SiO2 (quartz, adiabatic, 298 K) | measured | elastic constant C11 87 GPa
Cu0.959Zn0.041 (300 K) | measured | elastic constant C11 163.2 GPa
CaF2 (273.1 K) | measured | elastic constant C11 165.8 GPa
Fe (extrapolated to 0 K, 0 K) | measured | elastic constant C11 243.1 GPa
NaBi(MoO4)2 (I41/a, scheelite type) | measured | elastic constant C11 106.74 GPa
(ZrO2)0.9(Y2O3)0.1 (cubic) | measured | elastic constant C11 403 GPa
Ca3Al2(SiO4)1.74(H4O4)1.28 (hibschite, garnet, 298 K) | measured | elastic constant C11 187 GPa
Bi (trigonal, adiabatic, 298 K) | measured | elastic constant C11 63.7 GPa